By experiment, one obtains for AlCs6Sb3 (P21/m, for Al-Sb) a bond length of 2.7 Å.